Laboratory data

formula, source, melting point [°C]
LaAl4, experimental, 1222
Rb3Cr2Cl9, experimental, 847